compound & method & electron mass [m_e] \\
\hline
Ga0.965Al0.035As (polycrystal, 1.6e+18 carriers per cm³, n-type, 300 K) & experiment & 0.07 \\
SiC (P63mc, hexagonal) & experiment & 0.6 \\
Mg2Si (Fm-3m, density-of-states) & experiment & 0.46 \\
Bi2Te3 (300 K) & experiment & 0.32 \\
P (black phosphorus, orthorhombic, along armchair) & experiment & 0.08 \\
CdS & experiment & 0.14 \\
Bi2Te3 (approximate) & experiment & 0.45 \\
Pb0.99Ge0.01Te (film, rhombohedral, cyclotron mass, oblique L valleys, B parallel c, spin down-down transition, n-type, 2 K) & experiment & 0.049 \\
ZnO (film, 4e+19 carriers per cm³, bare mass) & experiment & 0.26 \\
InSb (polaron) & experiment & 0.014 \\
ZnSe (F-43m, zincblende) & experiment & 0.13 \\
InP (300 K) & experiment & 0.08 \\
InSb (band edge, 300 K) & experiment & 0.014 \\
PbSe (transverse) & experiment & 0.039 \\
CdS (average weighted mass) & experiment & 0.21 \\
Si (cubic, transverse) & experiment & 0.19 \\
PbS (Fm-3m, rock salt, longitudinal, 77 K) & experiment & 0.11 \\
SiC (X-point minimum, n-type, photon energy 44.2 meV, transverse) & experiment & 0.26 \\
CdIn2Se4 (α, 300 K) & experiment & 0.15 \\
AgCl (polaron) & experiment & 0.43 \\
PtSb2 (Pa-3, pyrite, density-of-states, single ellipsoid, approximate, low temperature) & experiment & 0.5 \\
PbTe (density-of-states, all valleys, band bottom, n-type, Kane model analysis, 120 K) & experiment & 0.12 \\
Si (density-of-states, single valley, geometric mean of longitudinal and transverse) & experiment & 0.32 \\
Ag1.2Cu0.8Se (stoichiometric composition, 673 K) & experiment & 0.08 \\